{"formula": "Tb (bulk, antiferromagnetic only between 220 and 228 K)", "source": "measured", "Néel temperature [K]": 228}
{"formula": "MnO2", "source": "measured", "Néel temperature [K]": 92}